Values from experiment

Ti (beta, first of two exponential terms, for Mn, 1203 to 1923 K) | experimental | diffusion prefactor D0 0.0061 cm²/s
V (bcc, monovacancy term of two-exponential fit, for V) | experimental | diffusion prefactor D0 0.014 cm²/s
Ag (volume self-diffusion, for Ag) | experimental | diffusion prefactor D0 0.99 cm²/s
CdS (for P, 1073 to 1373 K) | experimental | diffusion prefactor D0 0.00065 cm²/s
GaAs (average D, for Cd) | experimental | diffusion prefactor D0 0.05 cm²/s
Ti (polycrystal, β, high-activation-energy term of two-exponential fit, for Fe, 1193 to 1923 K) | experimental | diffusion prefactor D0 15 cm²/s
NaCl (intrinsic range, for Rb) | experimental | diffusion prefactor D0 28 cm²/s
Cu (dilute, for Pb) | experimental | diffusion prefactor D0 0.86 cm²/s